Laboratory data

## Ca3Cr2Si3O12 (Ia-3d, uvarovite, garnet, 298 K)
Measured results
elastic constant C12: 91 GPa

## LiNbO3 (constant electric field)
Measured results
elastic constant C12: 57.91 GPa

## NaF (298 K)
Measured results
elastic constant C12: 24.4 GPa

## Al2O3 (sapphire)
Measured results
elastic constant C12: 163 GPa

## LiTaO3 (trigonal)
Measured results
elastic constant C12: 44 GPa

## MgO (Fm-3m, periclase, 573 K)
Measured results
elastic constant C12: 93.4 GPa

## GaN (P63mc, wurtzite, 300 K)
Measured results
elastic constant C12: 160 GPa

## AgBr (cubic, 298 K)
Measured results
elastic constant C12: 32.8 GPa

## ThO2 (fluorite, 298 K)
Measured results
elastic constant C12: 106 GPa

## InP (cubic, 298 K)
Measured results
elastic constant C12: 57.6 GPa

## PbMoO4 (293 K)
Measured results
elastic constant C12: 63.2 GPa

## Fe (α)
Measured results
elastic constant C12: 141 GPa

## Pb0.939Tl0.061 (77 K)
Measured results
elastic constant C12: 44.21 GPa

## NaCl (halite, 290 K)
Measured results
elastic constant C12: 12.58 GPa

## Ag0.9378Pd0.0622 (298 K)
Measured results
elastic constant C12: 95.8 GPa

## NaCl (Fm-3m, NaCl structure, adiabatic, 4.2 K)
Measured results
elastic constant C12: 11.23 GPa

## PbS (cubic, 298 K)
Measured results
elastic constant C12: 16.2 GPa

## SiC (cubic)
Measured results
elastic constant C12: 142 GPa